[lab-measured] Si (some tabulated values extrapolated from lower temperatures, for K, 1473 K): diffusion coefficient = 2.8e-06 cm²/s
[lab-measured] Ag0.5Au0.5 (Ag-Au interdiffusion (chemical diffusion) coefficient, for Ag, 1273 K): diffusion coefficient = 9.7e-09 cm²/s
[lab-measured] U0.99746Co0.00254 (γ (bcc), self-diffusion of U in dilute U-Co solid solution, for U, 1213.05 K): diffusion coefficient = 2.25e-08 cm²/s
[lab-measured] AgBr (0.6-1 mol% Cd, for Cd, 622 K): diffusion coefficient = 1.3e-07 cm²/s